Reported measurements

As measured, CsPO2F2 (mean of 6 F, for Cs-F) is found to have a bond length of 3.52 Å.